Values from experiment

Experiment gives FeS (P4/nmm, mackinawite, for Fe-S, 298 K) a bond length of 2.24 Å. Experiment gives Nb3Sn (Pm-3n, A15, for Nb-Nb) a bond length of 2.64 Å. Experiment gives PuNi2 (Fd-3m, Cu2Mg type, Ni-rich, for Pu-Pu) a bond length of 3.081 Å. Experiments find that AgErSe2 (P212121, mean of tetrahedron, for Ag-Se) has a bond length of 2.74 Å. Experiment gives Ga2O3 (corundum type, for Ga-O) a bond length of 1.95 Å. Experiments find that RbF (Fm-3m, NaCl structure, half the experimental lattice constant, for Rb-F) has a bond length of 2.83 Å. Experiments find that TiH (cubic, shortest metal-metal distance, not Ti-H, for Ti-Ti) has a bond length of 3.11 Å. Experiments find that CePt4Ge12 (filled skutterudite, for Pt-Ge) has a bond length of 2.48 Å. Experiment gives BaTiO3 (tetragonal perovskite, shortest Ti-O bond, to O along polar axis, for Ti-O) a bond length of 1.869 Å. Experiment gives KGe (cP64, Ge(1)-Ge(1) within tetrahedra, for Ge-Ge) a bond length of 2.57 Å. Experiment gives As (for As-As) a bond length of 2.495 Å. Experiment gives ZnCl2 (I-42d, alpha, for Zn-Cl) a bond length of 2.3 Å. Experiments find that Mg2SiO4 (Pnma, olivine (forsterite), T site, polyhedron mean, for Si-O) has a bond length of 1.63 Å. Experiments find that SiO2 (P42/mnm, stishovite (rutile type), apical bond, at 1 atm, for Si-O) has a bond length of 1.8111 Å. Experiments find that Na3HfF7 (I4/mmm, α-Na3UF7 type, for Na-F) has a bond length of 2.28 Å. Experiments find that EuFe2Si2 (I4/mmm, ThCr2Si2 type, for Si-Si) has a bond length of 2.53 Å. Experiments find that ScB2 (P6/mmm, AlB2 type, for B-B) has a bond length of 1.816 Å. Experiment gives CaAl2Si2O8 (anorthite, mean of four bonds, tetrahedral Al site mz00, for Al-O) a bond length of 1.744 Å. Experiments find that EuErCuSe3 (Cmcm, KZrCuS3 type, average over coordination polyhedron, for Cu-Se) has a bond length of 2.468 Å. Experiments find that NaHg (within Hg pairs, for Hg-Hg) has a bond length of 3.05 Å. Experiments find that Au (polycrystal, foil, for Au-Au) has a bond length of 2.875 Å. Experiments find that CoUC2 (P4/nmm, for Co-C) has a bond length of 2.1 Å. Experiment gives Ti2S3 (shortest distance, for Ti-S) a bond length of 2.36 Å. Experiment gives BaFBr (for Ba-F) a bond length of 2.665 Å. Experiments find that IrSb2 (P21/c, arsenopyrite type, anion-anion bond, for Sb-Sb, 298 K) has a bond length of 2.81 Å. Experiments find that MgAl3BSiO9 (Pnma, grandidierite, mean over MgO5 polyhedron, 2.7% Fe on Mg site, for Mg-O, 298 K) has a bond length of 2.0311 Å. Experiment gives SiO2 (coesite, mean over SiO4 tetrahedron, Si1 site, for Si-O) a bond length of 1.609 Å. Experiment gives Gd10Cl18C4 (for C-C) a bond length of 1.45 Å. Experiment gives TaC (for Ta-C) a bond length of 2.23 Å. Experiments find that C (graphite, in-plane, for C-C) has a bond length of 1.42 Å. Experiments find that La2Mo2O7 (within edge-sharing Mo2O10 groups, for Mo-Mo) has a bond length of 2.478 Å. Experiments find that Mg5.53Fe1.47Si8O22(OH)2 (Pnma, anthophyllite, mean over T2A tetrahedron, for Si-O) has a bond length of 1.624 Å.